NbN0.72C0.28 (Fm-3m, rocksalt) | experimental | superconducting temperature 17.8 K
Mo3(Se0.7S0.3)4 (Mo3Se4 type, upper end of transition width, zero pressure) | experimental | superconducting temperature 2.52 K
PbMo6S7.9Se0.1 | experimental | superconducting temperature 12.5 K
Y0.2Nd0.2Sm0.2Eu0.2Yb0.2Ba2Cu3O6.85 (ceramic, orthorhombic, end of resistive transition) | experimental | superconducting temperature 88.8 K
Os (polycrystal, zero magnetic field) | experimental | superconducting temperature 0.638 K
Pd0.7Ag0.3H0.8 (optimum H content) | experimental | superconducting temperature 15.6 K
Nb2Be17 | experimental | superconducting temperature 1.47 K
Th2C3 (I-43d, Pu2C3 type) | experimental | superconducting temperature 4.1 K
Bi2Sr2Ca2Cu3O10 (film, high-Tc phase (2223), zero resistance, as-deposited film, estimated Bi content 1.97, oxygen content not determined) | experimental | superconducting temperature 66.4 K
Nb3S4 | experimental | superconducting temperature 3.65 K
Ta13Mo27W5Re35Ru20 (P42/mnm, σ) | experimental | superconducting temperature 5.27 K
Zr0.13Mo0.87B2 | experimental | superconducting temperature 10 K